{"formula": "Ge (density-of-states, 300 K)", "source": "experimental", "electron mass [m_e]": 0.22}
{"formula": "InAs0.52Sb0.48 (polycrystal, 3.6e+16 carriers per cm³, 300 K)", "source": "experimental", "electron mass [m_e]": 0.0129}
{"formula": "CdSe (weighted average over directions)", "source": "experimental", "electron mass [m_e]": 0.13}
{"formula": "InP (band-edge)", "source": "experimental", "electron mass [m_e]": 0.0777}
{"formula": "AlSb (X valley, transverse, 298 K)", "source": "experimental", "electron mass [m_e]": 0.26}
{"formula": "Mg2Si0.3Sn0.7 (1.7e+20 carriers per cm³, density-of-states, from Sommerfeld coefficient, Sb-doped (y = 0.01), two converged bands)", "source": "experimental", "electron mass [m_e]": 1.41}
{"formula": "ZnTe (cubic)", "source": "experimental", "electron mass [m_e]": 0.122}
{"formula": "PbSe (Fm-3m, NaCl type, density-of-states, single valley)", "source": "experimental", "electron mass [m_e]": 0.048}